- Tl3VF6 (high-temperature form): unit cell (measured) a = 9.04 Å
- Ni(NH3)6(PF6)2 (K2PtCl6 type): unit cell (measured) a = 11.91 Å